Take the band gap of Al4SiO8 to be 7.7 eV. CrSi2 exhibits a band gap of about 0.35 eV.